formula	unit cell (experimental)
Cs2AgBi(NO2)6 (J2_1 or related cubic structure)	a = 11.21 Å
EuOF (R-3m, rhombohedral, hexagonal axes)	a = 3.884 Å, c = 19.34 Å
Cs2TiF6 (P-3m1, hexagonal)	a = 6.15 Å, c = 4.96 Å
In2Se3 (R-3m, tetradymite type, high-temperature phase)	a = 4.033 Å
ZrAs2 (C23 type, orthorhombic)	a = 6.8 Å, b = 9.02 Å, c = 3.68 Å
Nd2Te5 (Nd2Te5 type)	b = 44 Å
UGeSe (tetragonal)	c = 16.969 Å
Bi6Ti3Fe2O18	a = 5.49 Å, b = 5.5 Å
Mg3N2 (cubic D5 type)	a = 9.97 Å
Cr3Ga (Cr3Si type)	a = 4.64 Å
Si5.4Al0.6O0.6N7.4 (ceramic, β'-SiAlON, sintered at 1750 °C, z inferred from lattice parameters)	a = 7.62 Å, c = 2.92 Å
PbCrO3 (Pm-3m, perovskite)	a = 4.005 Å
CsPbCl3 (Pm-3m, cubic perovskite)	a = 5.61 Å
Er3Fe5O12 (Ia-3d, garnet)	a = 12.33 Å
CuFe2O4 (tetragonal)	a = 8.216 Å, c = 8.709 Å
LaFeO3 (orthorhombic)	b = 7.85 Å
Li (Fm-3m, fcc, 79 K)	a = 4.379 Å
(NH4)2TeS3(H2O)2 (orthorhombic)	a = 8.21 Å, b = 13.5 Å, c = 6.48 Å
PbTe (Fm-3m, halite, 298 K)	a = 6.454 Å
PbS (cubic)	a = 5.932 Å
LiHg3 (P63/mmc, Ni3Sn type, hexagonal)	a = 6.253 Å, c = 4.804 Å
Pd2As (palladoarsenide)	a = 9.25 Å, b = 8.47 Å, c = 10.44 Å
Ag2O (cubic)	a = 4.736 Å
DyH3 (P63/mmc, hexagonal, 298 K)	a = 3.671 Å, c = 6.615 Å